Reported measurements

| formula | heat capacity [J/(mol K)], measured |
|---|---|
| Sn (mean over the temperature range, 290 to 373 K) | 28 |
| Zn (mean over 0 to 100 C, 273 to 373 K) | 26 |
| Al2O3(H2O)3 (α-Al2O3·3H2O, 298 K) | 186 |
| PbI2 (298 K) | 77 |